Mg (hexagonal, for Mg, along c) by measurement -> diffusion prefactor D0 1.8 cm²/s
CoAl2O4 (for Co, 1273 to 1673 K) by measurement -> diffusion prefactor D0 8 cm²/s
C (P63/mmc, graphite, pyrolytic graphite, near theoretical density, for U, along a) by measurement -> diffusion prefactor D0 6760 cm²/s
Fe0.8078Ni0.1922 (polycrystal, for Ni, 1193 to 1513 K) by measurement -> diffusion prefactor D0 0.8 cm²/s
Pb (125 C to melting point, for Ag) by measurement -> diffusion prefactor D0 0.046 cm²/s
Si (for Al, 1353 to 1648 K) by measurement -> diffusion prefactor D0 8 cm²/s
Fe0.999994Bi0.000006 (for Fe, 1023 to 1163 K) by measurement -> diffusion prefactor D0 81 cm²/s
Au0.65Ag0.13Cu0.221 (ternary partial chemical diffusion coefficient D_AgAg, Au as dependent component, for Ag, 773 to 1043 K) by measurement -> diffusion prefactor D0 0.39 cm²/s
Zn (for Cu, along c, 611 to 688 K) by measurement -> diffusion prefactor D0 2.2 cm²/s
Fe (chemical diffusion, at 0% Cr, for Cr, 1044 to 1124 K) by measurement -> diffusion prefactor D0 1690 cm²/s
Mg (hexagonal, self-diffusion, for Mg) by measurement -> diffusion prefactor D0 1.3 cm²/s
W (volume diffusion, low Th concentration, for Th, 1993 to 2523 K) by measurement -> diffusion prefactor D0 1 cm²/s